Measured properties

Measurements on GaAs (acceptor, for Si) yield a defect level above the valence band of 0.22 eV. Measurements on SiC (donor, V4+/5+ transition, for V) yield a defect level above the valence band of 1.6 eV. Measurements on BN (zinc blende, acceptor, activation energy, for Be) yield a defect level above the valence band of 0.3 eV. By experiment, one obtains for CdS (deep acceptor, substitutional, for P) a defect level above the valence band of 0.78 eV. By experiment, one obtains for GaP (F-43m, acceptor, for Zn) a defect level above the valence band of 0.07 eV. Measurements on Si (substitutional Pt, for Pt) yield a defect level above the valence band of 0.36 eV. By experiment, one obtains for Ge (acceptor, for Ag) a defect level above the valence band of 0.5 eV. By experiment, one obtains for ZnSe (single donor (0/+), for Cr) a defect level above the valence band of 0.44 eV. By experiment, one obtains for GaAs (acceptor, for Cu) a defect level above the valence band of 0.463 eV. By experiment, one obtains for C (Fd-3m, diamond, acceptor, activation energy, for B) a defect level above the valence band of 0.37 eV. By experiment, one obtains for Si (donor, substitutional, for Au) a defect level above the valence band of 0.346 eV. By experiment, one obtains for Ge (acceptor, second level, substitutional, for Cu) a defect level above the valence band of 0.33 eV. By experiment, one obtains for Si (hole trap, for Fe_i-V2 complex (interstitial Fe, divacancy)) a defect level above the valence band of 0.184 eV. Measurements on Ge (acceptor, ionization energy, for In) yield a defect level above the valence band of 0.0112 eV. Measurements on Si (donor, (+/0), for interstitial carbon-interstitial oxygen pair) yield a defect level above the valence band of 0.35 eV. By experiment, one obtains for GaAs (acceptor, for Cr) a defect level above the valence band of 0.75 eV. By experiment, one obtains for Si (donor, +/0 transition, for divacancy) a defect level above the valence band of 0.22 eV. By experiment, one obtains for Si (acceptor, for 60° dislocation) a defect level above the valence band of 0.06 eV. By experiment, one obtains for Si (quenched, float zone, for Pt) a defect level above the valence band of 0.22 eV. Measurements on Ge (double acceptor, second ionization level, for Fe) yield a defect level above the valence band of 0.47 eV. By experiment, one obtains for Si (quenched, float zone, for Mn) a defect level above the valence band of 0.13 eV. Measurements on Ge (substitutional acceptor, 0/-, p-type, Arrhenius activation energy, for Ni) yield a defect level above the valence band of 0.215 eV. Measurements on GaN (carbon-related, possibly deep acceptor on N site, for C) yield a defect level above the valence band of 0.9 eV. By experiment, one obtains for Si (donor, substitutional, activation energy, for Pt) a defect level above the valence band of 0.32 eV.